Measured properties

formula, source, band gap [eV]
"GaAs (n-type Si-doped substrate, band-gap emission peak, photoluminescence, 100 K)", experimental, 1.5
"Si (amorphous, film, hydrogenated amorphous silicon (a-Si:H))", experimental, 1.7